Measured properties

## GaN (donor, ion-implanted, for O)
Measured results
defect level below the conduction band: 30 meV

## Si (neutral pair donor, 0/+, 1s(A1+) ground state, for Se-Se pair)
Measured results
defect level below the conduction band: 206.44 meV

## GaN (wurtzite, neutral donor binding energy, for Si, 4.2 K)
Measured results
defect level below the conduction band: 29.5 meV

## GaAs (donor, Ga site, for C)
Measured results
defect level below the conduction band: 5.91 meV

## Si (donor, thermal ionisation energy, for Mg)
Measured results
defect level below the conduction band: 108 meV

## Si (double donor, shallow level, approximate, formed by short heat treatment at 450 C, for oxygen thermal donor)
Measured results
defect level below the conduction band: 60 meV

## ZnSe (donor, Zn site, for Al)
Measured results
defect level below the conduction band: 26.3 meV

## Si (donor, ground state (lowest 1S level), for Sb)
Measured results
defect level below the conduction band: 42.7 meV